Measured properties

ZnTe (zincblende, unclamped) was studied experimentally, and its static permittivity equals 10.1. CaSO4(H2O)2 (component eps11, 298 K) was studied experimentally, and its static permittivity equals 5.1. As measured, LiNbO3 (clamped, in the basal plane) is found to have a static permittivity of 43. CaZr0.6Ti0.4O3 (ceramic, microwave frequency) was studied experimentally, and its static permittivity equals 78. As measured, Ba0.4Sr0.6TiO3 (film, at 1 MHz, as-deposited film on MgO, 300 K) is found to have a static permittivity of 2620. Pb(Zn0.3067Nb0.6133Ti0.08)O3 (rhombohedral, constant stress, poled along the measured direction, along [111]) was studied experimentally, and its static permittivity equals 2150. As measured, Ca0.7La0.3Ti0.7Al0.3O3 (ceramic, microwave frequency) is found to have a static permittivity of 44. Al2O3 (film, RF sputtered film) was studied experimentally, and its static permittivity equals 8. As measured, Ca3Al2Si3O12 (grossular, 298 K) is found to have a static permittivity of 8.53. As measured, SiO2 (quartz) is found to have a static permittivity of 4.65. As measured, SrTiO3 (film, 53 nm thick film) is found to have a static permittivity of 230. As measured, LiNbO3 (clamped, congruent, doped 1.5 mol% ZrO2, along c, 298 K) is found to have a static permittivity of 29.5. Ba3Zn0.4Co0.6Nb2O9 (ceramic, microwave frequency) was studied experimentally, and its static permittivity equals 36. Li2SO4(H2O) (eps11 component, monoclinic crystal) was studied experimentally, and its static permittivity equals 5.16. As measured, Ca0.73Nd0.18TiO3 (ceramic, at microwave (GHz) frequency) is found to have a static permittivity of 141. As measured, LiH (table mostly at 300 K) is found to have a static permittivity of 12.9.